[measured] Au (film, chemisorption, low coverage, for C2H2, 298 K): heat of adsorption = 21 kcal/mol